Experimental results

composition, source, formation enthalpy [kJ/mol]
"LiCl (Fm-3m, NaCl type, 298 K)", measured, -405
"Ti4O7 (β, 298 K)", measured, -3404.5
"TlBr (cubic, 298 K)", measured, -172.7
TaF5 (298 K), measured, -1902
PdBr2 (298 K), measured, -120
FeCO3 (298 K), measured, -747.68
"CdSeO3 (crystalline, 298.15 K)", measured, -576
"MgC2 (tetragonal, 298.15 K)", measured, 87.86